GdPb3 (Pm-3m, AuCu3 type) by measurement -> Curie-Weiss temperature -68 K
FeS (NiAs type, high-temperature Curie-Weiss fit) by measurement -> Curie-Weiss temperature -875 K